Reported measurements

- B4C (100 g load, 298 K): Knoop hardness (measured) 2800 kgf/mm²
- SiC (ceramic, approximate, 298 K): Knoop hardness (measured) 2500 kgf/mm²
- GaSb (F-43m, zincblende, 300 K): Knoop hardness (measured) 448 kgf/mm²
- TiC0.80 ((001) face, along [1-10], 298 K): Knoop hardness (measured) 2300 kgf/mm²
- HgTe (F-43m, zincblende): Knoop hardness (measured) 37 kgf/mm²
- SiO2 (P3221, α-quartz): Knoop hardness (measured) 955 kgf/mm²
- ZnS (F-43m, zincblende, 300 K): Knoop hardness (measured) 178 kgf/mm²
- SiC (F-43m, 3C, 300 K): Knoop hardness (measured) 3980 kgf/mm²
- TiSi (100 g load): Knoop hardness (measured) 1039 kgf/mm²
- MnO (Fm-3m, (110) face, rocksalt, along [001]): Knoop hardness (measured) 252 kgf/mm²
- Re (arc-melted button): Knoop hardness (measured) 135 kgf/mm²
- BaWO4: Knoop hardness (measured) 400 kgf/mm²
- Al6Si2O13: Knoop hardness (measured) 1750 kgf/mm²
- MgF2 (P42/mnm, sellaite): Knoop hardness (measured) 415 kgf/mm²
- Ca5(PO4)3F (apatite): Knoop hardness (measured) 483 kgf/mm²
- Be2C (100 g load): Knoop hardness (measured) 2690 kgf/mm²